PtTh | experimental | superconducting temperature 0.44 K